Researchers measured K2CrO4 (orthorhombic) and found that its melting point is 975 °C.